Measured properties

- LiGa (Fd-3m, NaTl type, 300 K): unit cell (measured) a = 6.22 Å
- BaAl2O4 (hexagonal, subcell; superstructure doubles a): unit cell (measured) a = 5.23 Å
- Mg3Pr (Fm-3m, DO_3): unit cell (measured) a = 7.37 Å
- Y1.32Pb1.68Ge1.67Se7 (hexagonal): unit cell (measured) a = 10.39 Å, c = 6.64 Å
- Mg12NdY (β′, body-centred orthorhombic, precipitate in WE-series Mg alloy): unit cell (measured) a = 6.4 Å, b = 22.23 Å, c = 5.21 Å
- TiCo (Pm-3m, CsCl type (B2)): unit cell (measured) a = 3 Å
- CsMnF4(H2O)2 (monoclinic, C2): unit cell (measured) a = 11.89 Å, b = 6.59 Å, c = 10.56 Å
- VO (Fm-3m, rock salt, nominal composition, highly nonstoichiometric oxide): unit cell (measured) a = 4.06 Å
- Mg2In (P-62m, Fe2P type): unit cell (measured) a = 8.27 Å, c = 3.42 Å
- TbB44Si2 (orthorhombic): unit cell (measured) a = 16.65 Å, b = 17.66 Å, c = 9.5 Å
- NiMn (P4/mmm, L1_0, small primitive tetragonal cell): unit cell (measured) a = 2.6 Å, c = 3.55 Å
- TlI (orthorhombic): unit cell (measured) a = 5.25 Å, b = 4.58 Å, c = 12.92 Å
- SmSBr (monoclinic, P21/b setting, unique axis c): unit cell (measured) a = 6.86 Å, b = 6.86 Å, c = 7.01 Å
- LiFeTiO4 (Fd-3m, spinel, annealed sample): unit cell (measured) a = 8.36 Å
- CuI (α, high-temperature phase): unit cell (measured) a = 6.16 Å
- PuAl4 (UAl4 type): unit cell (measured) c = 13.66 Å
- K5Nd(MoO4)4 (R-3m, palmierite, hexagonal axes): unit cell (measured) c = 20.49 Å
- RuNb (β'' martensite, monoclinic, low-temperature phase): unit cell (measured) c = 5.48 Å
- La (α, hexagonal): unit cell (measured) a = 3.77 Å, c = 12.17 Å
- PtSc (Pm-3m, CsCl type): unit cell (measured) a = 3.27 Å
- NaTl (Fd-3m, NaTl type): unit cell (measured) a = 7.49 Å
- La3B2N4 (orthorhombic): unit cell (measured) a = 3.63 Å
- AlPS4 (β, orthorhombic): unit cell (measured) c = 9.19 Å
- V3As (Pm-3n, Cr3Si type): unit cell (measured) a = 4.74 Å
- Mg (99.9% Mg, annealed; pre-1947 angstrom taken as kX, 283 K): unit cell (measured) a = 3.21 Å, c = 5.21 Å
- Cs2BaFe(CN)6(H2O)2: unit cell (measured) a = 8.8 Å, b = 7.55 Å, c = 11.61 Å
- OsS2 (Pa-3, erlichmanite, approximate value): unit cell (measured) a = 5.62 Å
- TmPrS3 (CeTmS3 type, monoclinic, angle is gamma): unit cell (measured) a = 11.06 Å, b = 21.33 Å, c = 3.96 Å
- Tb3Fe27.0Cr2.0H2.8 (powder): unit cell (measured) a = 10.61 Å, b = 8.54 Å, c = 9.68 Å
- Mg24Y5 (I-43m, αMn type): unit cell (measured) a = 11.25 Å
- TiC (P63/mmc, hexagonal martensite, deformation-induced martensite): unit cell (measured) a = 3.06 Å
- CrSi (P213, B20 (FeSi type)): unit cell (measured) a = 4.62 Å